Experimental results

C (Fd-3m, diamond, type IIb, 300 K) by measurement -> thermal conductivity 1350 W/(m K)
LiF (373 K) by measurement -> thermal conductivity 13 W/(m K)
Sn (298 K) by measurement -> thermal conductivity 68.29 W/(m K)
Pt (Fm-3m, fcc, 293 K) by measurement -> thermal conductivity 70 W/(m K)
BeO (ceramic, as-made substrate) by measurement -> thermal conductivity 265 W/(m K)
Cu17.6Fe17.6S32 (I-43m, talnakhite, lattice part, 298 K) by measurement -> thermal conductivity 1.45 W/(m K)
Cu (electrolytic copper, 293 K) by measurement -> thermal conductivity 394 W/(m K)
Sr0.9Dy0.1TiO3 (573 K) by measurement -> thermal conductivity 2.7 W/(m K)
LiTaO3 (298 K) by measurement -> thermal conductivity 4.4 W/(m K)
Cu (polycrystal, annealed, 99.95% electrolytic tough pitch, 293 K) by measurement -> thermal conductivity 399 W/(m K)
BaTiO3 (ceramic, 3.4% porosity, 300 K) by measurement -> thermal conductivity 1.79 W/(m K)
Al2Si2O5(OH)4 (kaolin) by measurement -> thermal conductivity 2 W/(m K)